Experiment gives Au a thermal conductivity of 301.4 W/(m K).
Experiments find that ZnSe (Irtran 4 material, 327 K) has a thermal conductivity of 13 W/(m K).
Experiment gives Si3N4 (ceramic, 1073 K) a thermal conductivity of 20 W/(m K).
Experiments find that SrRuO3 (perovskite) has a thermal conductivity of 5.97 W/(m K).
Experiment gives Co (273 K) a thermal conductivity of 105 W/(m K).
Experiments find that Mn (700 K) has a thermal conductivity of 11 W/(m K).
Experiment gives Fe a thermal conductivity of 71.2 W/(m K).
Experiment gives Al (fcc, 673 K) a thermal conductivity of 228.6 W/(m K).
Experiment gives ZnS (polycrystal, CVD, multispectral grade) a thermal conductivity of 27 W/(m K).
Experiment gives ZnO (along c, 100 K) a thermal conductivity of 210 W/(m K).
Experiments find that U (sintered, 99.9, 773 K) has a thermal conductivity of 30.3 W/(m K).
Experiment gives Au0.107Cu0.893 (273 K) a thermal conductivity of 90.714 W/(m K).
Experiments find that Ni0.752Al0.248 (polycrystal, nominal composition, 300 K) has a thermal conductivity of 27.9 W/(m K).
Experiments find that Ta2AlC (298 K) has a thermal conductivity of 28.4 W/(m K).
Experiment gives Al2Si4O10(OH)2 (pyrophyllite, normal to plane, typical value, 298 K) a thermal conductivity of 2 W/(m K).
Experiment gives LiSrAlF6 (P-31c, colquiriite, undoped, along c) a thermal conductivity of 3.1 W/(m K).
Experiments find that Cu (fcc) has a thermal conductivity of 384 W/(m K).
Experiment gives Al2O3 (ceramic, 99.5% purity, dense, 298 K) a thermal conductivity of 29.3 W/(m K).
Experiments find that Ni0.78Cr0.22 (approximate value, 373 K) has a thermal conductivity of 14 W/(m K).
Experiments find that B (highest-purity specimen, 100 K) has a thermal conductivity of 170 W/(m K).
Experiments find that BeO (ceramic, 99.5% BeO ceramic) has a thermal conductivity of 281 W/(m K).
Experiments find that Nb2Be17 (hexagonal, 1755 K) has a thermal conductivity of 34.3 W/(m K).
Experiment gives TiO2 (1000 K) a thermal conductivity of 3 W/(m K).
Experiment gives C (amorphous, 1500 K) a thermal conductivity of 3.48 W/(m K).